NpPd3 (cubic) by measurement -> magnetic order antiferromagnetic
Cs2CuF4 by measurement -> magnetic order ferromagnetic
Fe3Al (Im-3m, bcc, atomically disordered) by measurement -> magnetic order ferromagnetic
KNiAsO4 by measurement -> magnetic order antiferromagnetic
K2IrCl6 (face-centered cubic) by measurement -> magnetic order antiferromagnetic
Er3Fe5O12 (garnet) by measurement -> magnetic order ferrimagnetic
NaMnF3 (Pnma, GdFeO3 type, G-type, weak ferromagnetism from canting) by measurement -> magnetic order antiferromagnetic
Mn1.90Cu0.10Sb (P4/nmm, Mn2Sb type, tetragonal, ferrimagnetic above exchange inversion temperature) by measurement -> magnetic order antiferromagnetic
Dy (hexagonal, low temperature; spiral antiferromagnetic at higher temperature) by measurement -> magnetic order ferromagnetic
LaCo2P2 (I4/mmm, ThCr2Si2 type) by measurement -> magnetic order ferromagnetic
Fe2O3 (Ia-3, beta, bixbyite) by measurement -> magnetic order antiferromagnetic
UAsS (P4/nmm, ZrSiS type) by measurement -> magnetic order ferromagnetic